Task: give the experimental result for Al2O3 (ceramic, commercial grade AD-995, 298 K).
Answer: bulk modulus 228 GPa

Q: What bulk modulus has been measured for Mg2SiO4 (wadsleyite (beta), isothermal, anhydrous)?
A: 174 GPa.

Q: What bulk modulus has been measured for Mg2Ca (P63/mmc, Voigt average from measured stiffnesses)?
A: 31.4 GPa.

Task: give the experimental result for CsCl (polycrystal, cubic, polycrystalline average calculated from single-crystal elastic data, 293 K).
Answer: bulk modulus 18 GPa